Experimental results

Researchers measured C60 (fcc fullerene crystal) and found that its density is 1.65 g/cm³.

When Nb2C (P-3m1, Mo2C type) is measured, the density is 7.86 g/cm³.

Researchers measured Al2SiO5 (sillimanite, specific gravity of mineral) and found that its density is 3.23 g/cm³.

When ZrCo is measured, the density is 7.7 g/cm³.

When Ag10Ge3S11 (monoclinic, calculated from lattice parameters) is measured, the density is 5.434 g/cm³.

When K2Cu(SO4)Cl2 (Pnma, chlorothionite, synthetic) is measured, the density is 2.67 g/cm³.

Researchers measured Ag1.55Cu0.45S (jalpaite, III, tetragonal, X-ray density, 298 K) and found that its density is 6.8455 g/cm³.

Researchers measured Hf (hexagonal, 293 K) and found that its density is 13.09 g/cm³.

Researchers measured PbTiO3 and found that its density is 7.82 g/cm³.

When CrSi2 is measured, the density is 4.94 g/cm³.

When BaB6 (Pm-3m, CaB6 type) is measured, the density is 4.26 g/cm³.

When Fe2O3 is measured, the density is 5.242 g/cm³.